Values from experiment

composition, source, Schottky barrier for holes [eV]
"ZnSe (interface Fermi level above valence band maximum, with Au)", measured, 1.34
"C (film, diamond, oxidised surface, boron-doped CVD layer, with Pt)", measured, 2
"SiC (P63mc, (0001) face, 6H, p-type, interface formed at 400 C, with Cu)", measured, 1.53
"CdTe (p-type, Br2-methanol-etched surface, with Au)", measured, 0.64
"C (Fd-3m, (111) face, diamond, B-doped type IIb, vacuum annealed (1x1) surface, with Al)", measured, 1.5
"SiC (P63mc, 6H, p-type, Fermi-level pinning, with Cs)", measured, 2.28